AgMo6Te6 (C2/m, shortest, within Mo3 triangle, for Mo-Mo) was studied experimentally, and its bond length equals 2.661 Å.